By experiment, one obtains for OsAs2 (direct, 300 K) an optical gap of 0.9 eV.